Laboratory data

Experiments find that Se (P3121, trigonal selenium, A1, Raman) has a highest zone-centre phonon of 237 cm⁻¹.
Experiment gives Cu2O (Pn-3m, LO, infrared-active mode, 298 K) a highest zone-centre phonon of 638 cm⁻¹.
Experiments find that PdRhO2 (R-3m, delafossite, A1g, highest of Raman-active modes only) has a highest zone-centre phonon of 664 cm⁻¹.
Experiment gives Na0.55K0.45TaO3 (tetragonal perovskite, 295 K) a highest zone-centre phonon of 864 cm⁻¹.
Experiment gives MgWO4 (P2/c, wolframite, highest Raman-active mode (Ag); infrared modes not listed) a highest zone-centre phonon of 916.8 cm⁻¹.
Experiments find that AgI (β, A1 and E1 LO, 80 K) has a highest zone-centre phonon of 124 cm⁻¹.
Experiments find that AgGaS2 (I-42d, chalcopyrite, B2 LO mode) has a highest zone-centre phonon of 399 cm⁻¹.
Experiments find that C (Fd-3m, diamond) has a highest zone-centre phonon of 1331 cm⁻¹.
Experiments find that InN (P63mc, film, wurtzite, E1(LO); n-type sample, possibly plasmon-coupled) has a highest zone-centre phonon of 593 cm⁻¹.
Experiments find that CoFe2O4 (298 K) has a highest zone-centre phonon of 696 cm⁻¹.
Experiment gives TiS3 (type B, Ag diatomic stretching mode) a highest zone-centre phonon of 559 cm⁻¹.
Experiment gives CdS (P63mc, wurtzite, E1 and A1 longitudinal) a highest zone-centre phonon of 305 cm⁻¹.